composition, source, quadrupole splitting [mm/s]
SnF4(BrF3)2 (for Sn), measured, 0.87
"ZnFeF5(H2O)2 (powder, inverse weberite, Fe3+ site, paramagnetic range, for Fe)", measured, 0.6
"Fe2O3 (R-3c, hematite, ambient pressure, for Fe)", measured, 0.4
"FeN0.105 (austenite (fcc), Fe with 1 N in first shell, m in second; ordered-structure fit, for Fe)", measured, 0.37
"Ba9Fe16S32 (for Fe, 300 K)", measured, 0.65
"Mg0.914Fe0.076Al1.999O4 (Fd-3m, spinel, Fe2+, larger-splitting doublet; quenched from 1000 C, for Fe, 240 K)", measured, 2.19
"Mn3(Fe(CN)6)2 (for Fe, 300 K)", measured, 0.37
"Mg0.44Fe0.20Ca0.36SiO3 (augite, Fe2+ at M2 site, heated at 1000 C, for Fe, 77 K)", measured, 2.05
"Sr4Fe6O13 (approximate, above Néel temperature, three overlapping doublets, for Fe)", measured, 1.3
"NpB2C (R-3m, polycrystal, ThB2C type, 3a site, average of three fitted components, for Np, 120 K)", measured, 33.2
"KFe(SO4)2 (powder, yavapaiite, natural mineral, for Fe, 77 K)", measured, 0.33
"FeNiF5(H2O)7 (for Fe, 80 K)", measured, 0.53
"KMg2.6Fe0.6Al0.8Si3O10(OH)2 (mica, tetrahedral Fe3+, 62% of area, for Fe, 298 K)", measured, 0.56
"Fe2Ta (P63/mmc, C14, for Fe, 4.2 K)", measured, 0.3
"Mg0.676Fe0.521Al1.773Ti0.018O4 (Fd-3m, spinel, Fe2+, from a fitted continuous distribution of splittings, for Fe, 295 K)", measured, 1.46
"Fe2TiO5 (powder, pseudobrookite, orthorhombic, 8f site, prepared at 900 °C for 4 h, for Fe, 298 K)", measured, 0.92
"FeGe (powder, hexagonal, for Fe, 360 K)", measured, 0.58
"FeOOH (powder, goethite, natural, in sedimentary rock, possibly Al/Ti substituted, for Fe, 78 K)", measured, 0.19
"FeO(OH) (akaganéite, second of two doublets, for Fe, 298 K)", measured, 0.95
"Ce5Fe2B6 (Fe1 6c site, for Fe, 80 K)", measured, 0.83
"Al2O3 (corundum, Fe2+ dopant in Al2O3, for Fe)", measured, 1.09
"Ba2FeSe3 (for Fe, 300 K)", measured, 2.56
"TiFe2 (P63/mmc, hexagonal Laves, MgZn2 type, a and h sites, for Fe, 298 K)", measured, 0.404
"FeSi2 (α, second of two fitted doublets, for Fe)", measured, 0.73
"Fe3(PO4)2(OH)2 (barbosalite, Fe3+ site, 28% area, natural sample 1, for Fe, 298 K)", measured, 0.56
"BaSnF4 (polycrystal, Sn(II) doublet, high temperature dry preparation, for Sn, 298 K)", measured, 1.53
"Fe2Mo (phase in crystallised Fe72Ni4Mo6B16Si2 glass, for Fe, 298 K)", measured, 0.44
"NH4FeF4 (powder, magnetically ordered state, from Zeeman lines, for Fe, 78 K)", measured, 1.4
"BaFe12O19 (powder, hexaferrite, 4f2 site, magnetic sextet, for Fe, 300 K)", measured, 0.16
"FeF2 (P42/mnm, rutile, for Fe, 78.21 K)", measured, 2.92
"FePO4 (berlinite type, for Fe, 298 K)", measured, 0.62
"Fe9O3(Si6O17)(OH)5 (P21/c, deerite, Fe2+, inner doublet; natural sample, minor Mg, Al, for Fe, 77 K)", measured, 2.53